{"formula": "Ni0.76Al0.24 (700 K)", "source": "lab-measured", "thermal conductivity [W/(m K)]": 30.14}
{"formula": "BaSO4 (baryte, along a)", "source": "lab-measured", "thermal conductivity [W/(m K)]": 1.8}
{"formula": "Mo2B5 (approximate, 293 K)", "source": "lab-measured", "thermal conductivity [W/(m K)]": 50}
{"formula": "CdSb (p-type, 3-5e15 cm-3, along [001], 100 K)", "source": "lab-measured", "thermal conductivity [W/(m K)]": 4.9}
{"formula": "Ga (293 K)", "source": "lab-measured", "thermal conductivity [W/(m K)]": 34}
{"formula": "Ag2S (lattice part, approximate, 298 K)", "source": "lab-measured", "thermal conductivity [W/(m K)]": 0.5}
{"formula": "SiC (ceramic, hot-pressed, 298 K)", "source": "lab-measured", "thermal conductivity [W/(m K)]": 80}
{"formula": "U (high purity, 20 K)", "source": "lab-measured", "thermal conductivity [W/(m K)]": 16}
{"formula": "P (polycrystal, black, 80 K)", "source": "lab-measured", "thermal conductivity [W/(m K)]": 35}
{"formula": "K2Bi6.4Sb1.6Se13 (oriented ingot, parallel to needle direction, along b, 298 K)", "source": "lab-measured", "thermal conductivity [W/(m K)]": 1.2}
{"formula": "SiO", "source": "lab-measured", "thermal conductivity [W/(m K)]": 0.305}
{"formula": "GdAlO3 (ceramic, 1373 K)", "source": "lab-measured", "thermal conductivity [W/(m K)]": 3.69}
{"formula": "NaCl (195 K)", "source": "lab-measured", "thermal conductivity [W/(m K)]": 10.44}
{"formula": "C (graphite, pyrolytic, in the basal plane, 1500 K)", "source": "lab-measured", "thermal conductivity [W/(m K)]": 357}
{"formula": "Zr (298 K)", "source": "lab-measured", "thermal conductivity [W/(m K)]": 21}
{"formula": "EuB6 (ceramic, lattice part, total minus Wiedemann-Franz electronic part, hot-pressed, 298 K)", "source": "lab-measured", "thermal conductivity [W/(m K)]": 15.1}